Measured properties

Experiments find that Na2CO3(H2O)7 (orthorhombic) has a density of 1.5 g/cm³. Experiment gives CuFe6(PO4)4(OH)8(H2O)4 (P-1, chalcosiderite, calculated from X-ray cell) a density of 3.3 g/cm³. Experiment gives Si3N4 (particulate, typical value) a density of 3.2 g/cm³. Experiments find that NbSe2 (hexagonal, 298 K) has a density of 6.3 g/cm³. Experiment gives Ag2F a density of 8.6 g/cm³. Experiment gives Np (α, orthorhombic) a density of 20 g/cm³. Experiment gives Hg(OH)2(HgSO4)2(H2O) (monoclinic) a density of 6.2 g/cm³. Experiments find that Rh3Si4 (Pnma, Rh3Si4 type) has a density of 7.1 g/cm³. Experiments find that Ru (293 K) has a density of 12 g/cm³. Experiments find that SiC (P63mc, 4H, 298 K) has a density of 3.2 g/cm³. Experiments find that K1.25Pb3.50Bi7.25Se15 (monoclinic, calculated from X-ray cell) has a density of 7.3 g/cm³. Experiments find that YBa2Cu3O7 (orthorhombic, theoretical density of ideal crystal) has a density of 6.4 g/cm³.